Experiments find that UN (473 to 1273 K) has a thermal conductivity of 23 W/(m K).

Experiment gives NbB2 (lattice part) a thermal conductivity of 6.9 W/(m K).

Experiment gives La1.4Nd0.6Zr2O7 (1273 K) a thermal conductivity of 1.5 W/(m K).

Experiments find that Ti (99.99% pure, lower of two data sets, 100 K) has a thermal conductivity of 30 W/(m K).

Experiments find that Rh (1273 K) has a thermal conductivity of 113 W/(m K).

Experiments find that Pt (99.999%, annealed, 200 K) has a thermal conductivity of 71 W/(m K).

Experiment gives Ga (along c, 80 K) a thermal conductivity of 20 W/(m K).

Experiments find that Ba(Mg0.3333Ta0.6667)O3 (complex perovskite, 1373 K) has a thermal conductivity of 2.5 W/(m K).

Experiment gives Be3Al2Si6O18 (beryl, 273 K) a thermal conductivity of 8.4 W/(m K).

Experiments find that C (graphite, along c) has a thermal conductivity of 8.2 W/(m K).

Experiment gives Al2O3 (R-3c, corundum, 670 K) a thermal conductivity of 13 W/(m K).

Experiments find that Si3N4 (ceramic, 300 K) has a thermal conductivity of 10 W/(m K).